| composition | Grüneisen parameter, lab-measured |
|---|---|
| MgO (200 K) | 1.55 |
| Au (Fm-3m, fcc) | 3.03 |
| RbI (Fm-3m, rock salt, 295 K) | 1.487 |
| Pd | 2.5 |